{"formula": "Ni0.692Fe0.239Co0.069", "source": "measured", "saturation magnetisation [T]": 1.25}
{"formula": "Mn2Ru0.48Ga (F-43m, film, C1b, film on MgO)", "source": "measured", "saturation magnetisation [T]": 0.0264}
{"formula": "Ni (99.0% Ni, annealed)", "source": "measured", "saturation magnetisation [T]": 0.61}
{"formula": "Fe3C (cementite, saturation induction, approximate)", "source": "measured", "saturation magnetisation [T]": 1.2}